Measured properties

formula, source, refractive index
"Ca4Al2Fe2O10 (at 589 nm, brownmillerite, middle principal value)", experimental, 2.05
"Al2SiO5 (at 589 nm, andalusite, single representative index of anisotropic mineral)", experimental, 1.64
"Ca3(VO4)2 (R3c, at 1529.53 nm, II, trigonal, along c, 295 K)", experimental, 1.8236
"KNbO3 (at 1064 nm, orthorhombic (mm2), along c)", experimental, 2.1194